Values from experiment

| compound | Pockels coefficient [pm/V], experimental |
|---|---|
| CdTe (at 27950 nm, zincblende, r41, unclamped) | 5 |
| LiIO3 (at 630 nm, point group 6, r33, clamped) | 6.4 |
| CdTe (F-43m, zincblende, r41 = r52 = r63) | 6.8 |
| LiNbO3 (at 436 nm, r22, unclamped) | -9.1 |
| ZnTe (at 840 nm) | 4 |
| LiNbO3 (at 633 nm, r22 (r222), clamped, 1.7 mol% In-doped congruent, 298 K) | 4.4 |
| LiNbO3 (at 3390 nm, trigonal, r13, clamped) | 6.5 |
| BaTiO3 (tetragonal, r13, clamped, 293 K) | 8 |